composition, source, melting point [°C]
ThC2, experimental, 2660
Tl2AgI3, experimental, 331
CaO (lime), experimental, 2927
Ge2As2Te5 (incongruent), experimental, 449